Reported measurements

When Ca5Si6O17(H2O)5 (tobermorite 11 A, orthorhombic subcell, I2mm setting) is measured, the unit cell is a = 5.632 Å, b = 3.692 Å, c = 22.487 Å.
Researchers measured Ga2PbGeS6 (orthorhombic) and found that its unit cell is c = 11.602 Å.
Researchers measured BaBiO2Br and found that its unit cell is a = 4.08 Å, c = 13.23 Å.
Researchers measured MgCu1.5Si0.5 (P63/mmc, MgZn2 type (C14), Cu and Si ordered) and found that its unit cell is a = 5 Å, c = 7.87 Å.
Researchers measured V0.92Al0.08 (bcc, 298 K) and found that its unit cell is a = 3.037 Å.
When MnS (α, cF8) is measured, the unit cell is a = 5.22 Å.
When In2Te3 (F-43m, zinc blende, cation-vacancy zinc-blende subcell) is measured, the unit cell is a = 6.158 Å.
Researchers measured Fe3O4 (spinel) and found that its unit cell is a = 8.394 Å.
Researchers measured Ni52Mn12.5Fe12.5Ga23 (Fm-3m, powder, L2_1 austenite, 300 K) and found that its unit cell is a = 5.793 Å.
Researchers measured Tl1.64Ba2Ca1.87Cu3.11O10 (tetragonal, oxygen content 10+delta) and found that its unit cell is a = 3.822 Å, c = 36.26 Å.
Researchers measured LaPdIn (P-62m, Fe2P type) and found that its unit cell is a = 7.729 Å, c = 4.135 Å.
When Ca4Al6Si6O24(CO3) (meionite) is measured, the unit cell is a = 12.2 Å, c = 7.6 Å.
Researchers measured Th3Si2 (P4/mbm, U3Si2 type) and found that its unit cell is a = 7.841 Å, c = 4.166 Å.
When Sm2Si2O7 (P41) is measured, the unit cell is a = 6.693 Å, c = 24.384 Å.
Researchers measured Tl2AgBi(NO2)6 and found that its unit cell is a = 11.08 Å.
When InBi (P4/nmm, anti-PbO type) is measured, the unit cell is a = 5.005 Å, c = 4.771 Å.
Researchers measured CdIn2Se4 (tetragonal, chalcopyrite type, first of two modifications) and found that its unit cell is a = 5.817 Å, c = 23.233 Å.
Researchers measured Zn3In2S6 (P3m1) and found that its unit cell is a = 3.87 Å, c = 18.9 Å.
Researchers measured Ca3Li0.2625Nb1.7625Ga2.975O12 (Ia-3d, garnet, fiber crystal, melt composition) and found that its unit cell is a = 12.542 Å.
When BaCO3 (Fm-3m, cubic, high-temperature phase, stable above about 978 C) is measured, the unit cell is a = 6.96 Å.
When NH4MnF4 (triclinic, 298 K) is measured, the unit cell is a = 7.731 Å, b = 7.752 Å, c = 6.113 Å.
Researchers measured Pu2O2S (P-3m1, Ce2O2S type) and found that its unit cell is a = 3.93 Å, c = 6.77 Å.
Researchers measured TlTi3C (Pm-3m, cubic antiperovskite) and found that its unit cell is a = 4.209 Å.
Researchers measured Ca3BN3 (powder, tetragonal) and found that its unit cell is a = 3.549 Å, c = 8.214 Å.
When PrMn2Si2 (I4/mmm, powder, ThCr2Si2 type) is measured, the unit cell is a = 4.031 Å, c = 10.559 Å.
Researchers measured NbN0.4 (Nb2N, h.c.p. Nb sublattice, low-N phase limit) and found that its unit cell is a = 3.052 Å, c = 4.957 Å.
Researchers measured Tl0.6Bi0.4Sr2CuO5 (P4/mmm, ceramic, tetragonal, quenched from 850 C, oxygen content 5±δ) and found that its unit cell is a = 3.743 Å, c = 9.063 Å.
When (NH4)NiGa1.84In0.16(PO4)3(H2O)2 (monoclinic) is measured, the unit cell is a = 13.248 Å, b = 10.247 Å, c = 8.903 Å.
Researchers measured PrCl3(H2O)7 (triclinic) and found that its unit cell is a = 8.2 Å, b = 9 Å, c = 8 Å.
When CdAl2S4 (tetragonal) is measured, the unit cell is a = 5.552 Å.
Researchers measured Sr5(PO4)3OH (P63/m, apatite) and found that its unit cell is a = 9.76 Å, c = 7.284 Å.
Researchers measured TaAl3 (I4/mmm, D0_22) and found that its unit cell is a = 3.851 Å, c = 8.558 Å.